Laboratory data

As measured, Pt (mean coefficient) is found to have a linear thermal expansion coefficient of 9.1 10⁻⁶/K.
As measured, Ta (along fiber axis, 298 K) is found to have a linear thermal expansion coefficient of 6.5 10⁻⁶/K.
TiSi (643 to 1343 K) was studied experimentally, and its linear thermal expansion coefficient equals 10.4 10⁻⁶/K.
As measured, SiO2 (cristobalite, mean linear, 293 to 373 K) is found to have a linear thermal expansion coefficient of 12.5 10⁻⁶/K.
KAlSi3O8 (orthoclase, perpendicular to b and c, from measured principal values, along a*, 298 K) was studied experimentally, and its linear thermal expansion coefficient equals 18.51 10⁻⁶/K.
HoZn2 (along c, 293 to 1100 K) was studied experimentally, and its linear thermal expansion coefficient equals 19 10⁻⁶/K.
SnO2 (P42/mnm, rutile, along c) was studied experimentally, and its linear thermal expansion coefficient equals 3.7 10⁻⁶/K.
As measured, Ne (solid, 4 K) is found to have a linear thermal expansion coefficient of 20 10⁻⁶/K.
As measured, Fe (bcc, 100 K) is found to have a linear thermal expansion coefficient of 5.6 10⁻⁶/K.
As measured, Y3Fe3.8Al1.2O12 (polycrystal, 298 K) is found to have a linear thermal expansion coefficient of 8.3 10⁻⁶/K.
As measured, NaCl (halite, 273 to 373 K) is found to have a linear thermal expansion coefficient of 40 10⁻⁶/K.
CaLa2S4 (I-43d, ceramic, cubic Th3P4 type) was studied experimentally, and its linear thermal expansion coefficient equals 14.7 10⁻⁶/K.
Cu (oxygen-free high conductivity, 298 K) was studied experimentally, and its linear thermal expansion coefficient equals 16.7 10⁻⁶/K.
Ta2N (porosity 5.4%, 293 to 1273 K) was studied experimentally, and its linear thermal expansion coefficient equals 5.2 10⁻⁶/K.
As measured, TiN (film, 473 to 673 K) is found to have a linear thermal expansion coefficient of 8.3 10⁻⁶/K.
As measured, Nb (100 K) is found to have a linear thermal expansion coefficient of 5 10⁻⁶/K.
SiC (ceramic, fully dense) was studied experimentally, and its linear thermal expansion coefficient equals 5 10⁻⁶/K.
SiC (hexagonal) was studied experimentally, and its linear thermal expansion coefficient equals 4.3 10⁻⁶/K.
Xe (solid, 150 K) was studied experimentally, and its linear thermal expansion coefficient equals 340 10⁻⁶/K.
Bi (rhombohedral, 293 K) was studied experimentally, and its linear thermal expansion coefficient equals 13.2 10⁻⁶/K.
As measured, C (Fd-3m, polycrystal, diamond, CVD diamond) is found to have a linear thermal expansion coefficient of 0.9 10⁻⁶/K.
As measured, Dy (273 to 373 K) is found to have a linear thermal expansion coefficient of 8.6 10⁻⁶/K.
As measured, CuSbTe2 (293 to 573 K) is found to have a linear thermal expansion coefficient of 20.5 10⁻⁶/K.
Ru0.42Al0.2Cr0.38 (Pm-3m, polycrystal, B2, 298 to 1523 K) was studied experimentally, and its linear thermal expansion coefficient equals 11.8 10⁻⁶/K.